Measured properties

## PbTe (at 662 nm, altaite, natural mineral, polished section)
Experimental results
reflectance: 64.4 %

## Ag (film, at 400 nm, freshly evaporated)
Experimental results
reflectance: 95.6 %

## W (at 2000 nm, polished, near-normal incidence (10 deg), in vacuum, 2067 K)
Experimental results
reflectance: 79 %

## PbSnS2 (Pnma, at 400 nm, teallite, R2, polished section)
Experimental results
reflectance: 48.2 %